Experimental results

Researchers measured La1.85Ba0.15CuO4 (approximate, slightly oxygen-deficient) and found that its superconducting temperature is 30 K. When Lu1.2Mo6S8 (Chevrel phase, approximate) is measured, the superconducting temperature is 2 K. Researchers measured Pb3Th (Pm-3m, AuCu3 type) and found that its superconducting temperature is 5.55 K. Researchers measured La0.78Ni0.22 (amorphous, liquid quenched) and found that its superconducting temperature is 3 K. When SmFeAsO0.85 (P4/nmm, ZrCuSiAs type, oxygen-deficient, high-pressure synthesised) is measured, the superconducting temperature is 55 K. Researchers measured SrPt3P and found that its superconducting temperature is 8.5 K. Researchers measured Lu0.75Th0.25Rh4B4 (CeCo4B4 type, tetragonal) and found that its superconducting temperature is 11.9 K. Researchers measured Rb0.33WO3 (onset, acid-etched sample) and found that its superconducting temperature is 7.7 K.